Measurements on Ca12Al14O33 (cubic cell with two formula units) yield a unit cell of a = 11.99 Å.

By experiment, one obtains for NdAu1.2Ga2.8 (I4/mmm, Al4Ba type) a unit cell of a = 4.29 Å, c = 10.732 Å.

Measurements on Co (P4132, ε (β-Mn type)) yield a unit cell of a = 6.097 Å.

Measurements on Ni0.3Zn0.7Cr1.6Fe0.4O4 (Fd-3m, powder, spinel) yield a unit cell of a = 8.333 Å.